Measured properties

Experiment gives Fe2O3 (γ (maghemite), centre shift vs Fe, octahedral Fe3+, for Fe, 298 K) an isomer shift of 0.37 mm/s.
Experiments find that SbSBr (relative to SnO2, for Sb, 77 K) has an isomer shift of -15.5 mm/s.
Experiments find that OsO4 (189Os 36.2 keV transition, relative to 189Ir metal source, for Os) has an isomer shift of -3.64 mm/s.
Experiments find that Al85Ni10Eu5 (amorphous, relative to EuF3; melt-spun glassy ribbon, for Eu, 297 K) has an isomer shift of -9.4 mm/s.
Experiments find that Fe6.2Mg0.8Si8O22(OH)2 (amphibole, relative to Fe; octahedral Fe2+, area fraction 0.31, for Fe, 298 K) has an isomer shift of 1.07 mm/s.
Experiments find that SnS2 (relative to grey Sn, for Sn) has an isomer shift of -0.9 mm/s.
Experiment gives Y13.5Fe44.5B42 (relative to α-Fe, for Fe, 4.2 K) an isomer shift of 0.14 mm/s.
Experiments find that SnSO4 (relative to alpha-Sn, for Sn) has an isomer shift of 1.9 mm/s.
Experiments find that Cu2MnSnSe4 (relative to BaSnO3 source, for Sn) has an isomer shift of 1.63 mm/s.
Experiment gives Fe2O3 (maghemite, relative to Fe foil, for Fe, 4.2 K) an isomer shift of 0.442 mm/s.
Experiments find that EuCl3 (relative to SmF3 source, for Eu, 298 K) has an isomer shift of 0.049 mm/s.
Experiment gives NpRu2 (237Np, against NpAl2, for Np, 4.2 K) an isomer shift of -17 mm/s.
Experiment gives Fe2.875Cr0.125Al0.5Si0.5 (relative to alpha-Fe; Fe with 4 Fe nearest neighbours (A,C site), for Fe, 298 K) an isomer shift of 0.205 mm/s.
Experiments find that KI (129I, relative to ZnTe source, for I) has an isomer shift of -0.45 mm/s.
Experiment gives FePO4(H2O)2 (phosphosiderite, Fe3+, doublet of 59% area, relative to room-temperature alpha-Fe, for Fe) an isomer shift of 0.45 mm/s.
Experiments find that Cs2(AuI2)(AuBr4) (powder, Au(III) site; reference stated as -1.276 mm/s shift relative to alpha-Fe, for Au, 16 K) has an isomer shift of 1.07 mm/s.
Experiments find that YbCl3 (170Yb, against YbAl2, for Yb, 4.2 K) has an isomer shift of 0.11 mm/s.
Experiments find that FeOOH (Cmcm, lepidocrocite, relative to stainless steel, for Fe, 300 K) has an isomer shift of 0.52 mm/s.
Experiments find that Fe0.773Al0.227 (DO3, mean, relative to alpha-Fe, ordered alloy, for Fe) has an isomer shift of 0.11 mm/s.
Experiment gives CaFe3Si2O8(OH) (ilvaite, Fe2+ at B site, relative to alpha-Fe, for Fe, 295 K) an isomer shift of 1.04 mm/s.
Experiment gives SnZn2O4 (Fd-3m, inverse spinel, against SnO2, approximate, for Sn) an isomer shift of 0.1 mm/s.
Experiments find that TmFe4B (against alpha-Fe, 6i site, 0 B neighbours, for Fe, 300 K) has an isomer shift of -0.2 mm/s.
Experiment gives Fe2O3 (maghemite, against metallic Fe, tetrahedral A site, for Fe, 80 K) an isomer shift of 0.36 mm/s.
Experiments find that FePO4(H2O)2 (strengite, Fe3+, second sample, doublet of 35% area, relative to room-temperature alpha-Fe, for Fe) has an isomer shift of 0.39 mm/s.
Experiment gives FeAsS (arsenopyrite, centre shift vs Fe, octahedral Fe2+, for Fe, 298 K) an isomer shift of 0.26 mm/s.
Experiments find that Fe2Te3O9 (against Cu-matrix source at 80 K, for Te, 80 K) has an isomer shift of 0.51 mm/s.
Experiments find that Au (relative to 197Pt source (Pt host); approximate; gold-rich surface layer of ancient coin, for Au, 4.2 K) has an isomer shift of -1.23 mm/s.
Experiment gives Cu5FeS4 (bornite, centre shift vs Fe, tetrahedral Fe3+, for Fe, 298 K) an isomer shift of 0.39 mm/s.
Experiments find that FeTa2O6 (tapiolite, centre shift vs Fe, octahedral Fe2+, for Fe, 298 K) has an isomer shift of 1.11 mm/s.
Experiment gives Fe(OH)2 (against metallic Fe, for Fe, 95 K) an isomer shift of 1.36 mm/s.
Experiments find that FeO(OH) (powder, lepidocrocite, relative to alpha-Fe, minor natural ore component, for Fe, 298 K) has an isomer shift of 0.36 mm/s.
Experiment gives Sb (polycrystal, relative to BaSnO3 source at 100 K, for Sb, 100 K) an isomer shift of -11.42 mm/s.